Experimental results

composition & method & quadrupole splitting [mm/s] \\
\hline
Fe16N2 (α'', Fe site, 1st neighbour of N, for Fe, 293 K) & experiment & 0.17 \\
H2TeO3 (for Te, 80 K) & experiment & 7.7 \\
CuFeS2 (chalcopyrite, for Fe, 295 K) & experiment & 0.012 \\
Np3S5 (site II, for Np, 4.2 K) & experiment & 1 \\